Values from experiment

formula	density (experimental) [g/cm³]
AlO(OH) (diaspore, mineral, from specific gravity)	3.4
Bi4Ge3O12 (I-43d, eulytine)	7.1
Na3Mn(PO4)(CO3) (P21/m, sidorenkite)	3
Na2BaTi2(Si2O7)2 (batisite, specific gravity)	3.4
SiO2 (P3221, α-quartz)	2.6
GdSI (hexagonal)	5
Fe (commercial purity, ingot iron, 298 K)	7.9
Au	19
CuFe2O4 (tetragonal spinel, slow cooled)	5.3
Cd(N3)2 (orthorhombic, 298 K)	3.2
AgI (α (iodyrite), hexagonal, 303 K)	5.7
Mg3Al2(SiO4)3 (Ia-3d, pyrope, ideal density of ideal composition)	3.6
Au (fcc)	19
Al2SiO5 (P-1, kyanite)	3.6
KCrO3F (tetragonal)	2.7
SiC (ceramic, about 98% pure)	3.2
Ag0.70Pb1.60Bi1.35Sb1.35S6 (staročeskéite, calculated from X-ray cell)	6.2
Cu6Zn3As4S12 (hexagonal, calculated from X-ray cell)	4.4
Al2(AsO4)(OH)3(H2O)3 (bulachite)	2.6
Hg (rhombohedral)	14
Na (specific gravity 60/60 F, 289 K)	0.97
Sn (β, white)	7.3
K0.377Tl0.623Al(SO4)2(H2O)12 (293 K)	2.1
CdS (P63mc, greenockite)	4.9
NaAlAs2O7 (monoclinic, directly measured density)	4
RbI (260 K)	3.6
Cu2S (high-chalcocite (Cu2S II, hexagonal), 425 K)	5.8
U4O9 (cubic, 298 K)	11
Pt2Si (α, ZrH2 type, at 34 at.% Si)	15
Sn (white, printed as specific gravity)	7.3
Ca6(SiO4)(Si3O10) (Ima2, kilchoanite, X-ray density)	3
Al5SiO9.5 (Pbam, mullite, 298 K)	3.1